When BaTiO3 (ceramic, polarized ceramic) is measured, the piezoelectric coefficient d31 is -79 pC/N.
Researchers measured BaTiO3 (tetragonal, [111]-poled multidomain, 20 um domains, along [111], 298 K) and found that its piezoelectric coefficient d31 is -102.7 pC/N.